As measured, Th (polycrystal, β, for Ni, 1613 to 1898 K) is found to have an activation energy of diffusion of 38.1 kJ/mol.
Al2O3 (lattice diffusion, undoped, for O) was studied experimentally, and its activation energy of diffusion equals 636 kJ/mol.
As measured, NaCl (for I, 800 to 970 K) is found to have an activation energy of diffusion of 216 kJ/mol.
Fe (γ, for C) was studied experimentally, and its activation energy of diffusion equals 134 kJ/mol.
As measured, Al0.9814Cu0.0186 (polycrystal, for Zn, 779 to 844 K) is found to have an activation energy of diffusion of 125.2 kJ/mol.
Y3Fe5O12 (for O, 1373 to 1746 K) was studied experimentally, and its activation energy of diffusion equals 273 kJ/mol.
U (γ, chemical diffusion, solid solution range, for Si, 1123 to 1323 K) was studied experimentally, and its activation energy of diffusion equals 188.4 kJ/mol.
As measured, U (γ, bcc, for U, 1073 to 1323 K) is found to have an activation energy of diffusion of 115.1 kJ/mol.
HgTe (for Cd, 520 to 620 K) was studied experimentally, and its activation energy of diffusion equals 66.7 kJ/mol.
As measured, Cu (for Zn) is found to have an activation energy of diffusion of 189 kJ/mol.
Cr0.0635Ni0.9365 (polycrystal, for Cr, 1223 to 1523 K) was studied experimentally, and its activation energy of diffusion equals 211.4 kJ/mol.
Zr0.961Sn0.039 (β, 5.0 wt% Sn, N solid solution range, for N, 1373 to 1763 K) was studied experimentally, and its activation energy of diffusion equals 123.1 kJ/mol.
As measured, Mg (hcp, for Mg) is found to have an activation energy of diffusion of 135 kJ/mol.
As measured, Fe (α, dilute, below 1800 K, for C) is found to have an activation energy of diffusion of 76 kJ/mol.
Ti (polycrystal, α, for Fe, 973 to 1123 K) was studied experimentally, and its activation energy of diffusion equals 110.5 kJ/mol.
As measured, SiO2 (amorphous, vitreous silica, molecular diffusion, D = D0 T exp(-Q/RT), for Ne) is found to have an activation energy of diffusion of 37 kJ/mol.